{"formula": "BiTe (Fm-3m, halite, 298 K)", "source": "experimental", "unit cell": "a = 6.47 Å"}
{"formula": "Li3Eu2(BO3)3", "source": "experimental", "unit cell": "a = 8.66 Å, b = 13.95 Å, c = 5.69 Å"}
{"formula": "Yb3S4 (orthorhombic)", "source": "experimental", "unit cell": "a = 12.81 Å, b = 12.97 Å, c = 3.84 Å"}
{"formula": "LiHg (Pm-3m, CsCl type)", "source": "experimental", "unit cell": "a = 3.315 Å"}
{"formula": "C (α-carbyne, hexagonal)", "source": "experimental", "unit cell": "a = 8.94 Å, c = 15.36 Å"}
{"formula": "TlMo6O17 (P-3m1)", "source": "experimental", "unit cell": "c = 14 Å"}
{"formula": "Cd2Co2F6S (cubic)", "source": "experimental", "unit cell": "a = 10.686 Å"}
{"formula": "CsPbCl3 (tetragonal perovskite-type)", "source": "experimental", "unit cell": "a = 5.59 Å, c = 5.63 Å"}
{"formula": "TlGdSe2 (R-3m, α-NaFeO2 type)", "source": "experimental", "unit cell": "a = 4.23 Å, c = 23.13 Å"}
{"formula": "Fe4(Ru(CN)6)3 (powder, ruthenium purple, iron(III) counter cation)", "source": "experimental", "unit cell": "a = 10.42 Å"}
{"formula": "KNbO3 (orthorhombic)", "source": "experimental", "unit cell": "a = 5.695 Å, b = 5.721 Å, c = 3.974 Å"}
{"formula": "AuIn2 (Fm-3m, CaF2 type)", "source": "experimental", "unit cell": "a = 6.519 Å"}
{"formula": "Pu3Ga (Pm-3m, β (high temperature), partially ordered AuCu3 type)", "source": "experimental", "unit cell": "a = 4.505 Å"}
{"formula": "ThSiO4 (I41/amd, thorite)", "source": "experimental", "unit cell": "a = 7.12 Å, c = 6.32 Å"}
{"formula": "LuFe2B2 (I4/mmm, ThCr2Si2 type, 298 K)", "source": "experimental", "unit cell": "a = 3.499 Å, c = 9.288 Å"}
{"formula": "W3Nb14O44 (tetragonal cell)", "source": "experimental", "unit cell": "a = 21.02 Å, c = 3.824 Å"}
{"formula": "KMgCa(H2O)15Al5Si13O36 (P-6m2, offretite)", "source": "experimental", "unit cell": "a = 13.29 Å, c = 7.58 Å"}
{"formula": "HgBa2Ca5Cu6O14 (P4/mmm, O14+delta)", "source": "experimental", "unit cell": "a = 3.851 Å, c = 25.251 Å"}
{"formula": "KFeF4 (orthorhombic, 298 K)", "source": "experimental", "unit cell": "c = 12.27 Å"}
{"formula": "EuFeO3 (orthorhombic)", "source": "experimental", "unit cell": "c = 7.685 Å"}
{"formula": "Th (Fm-3m, α, fcc)", "source": "experimental", "unit cell": "a = 5.084 Å"}
{"formula": "CsB9O14 (β, monoclinic)", "source": "experimental", "unit cell": "a = 8.56 Å, b = 13.9 Å, c = 9.32 Å"}
{"formula": "HCl (powder, I, face-centred cubic, 118.5 K)", "source": "experimental", "unit cell": "a = 5.482 Å"}
{"formula": "NiS2 (cubic, ambient conditions)", "source": "experimental", "unit cell": "a = 5.68 Å"}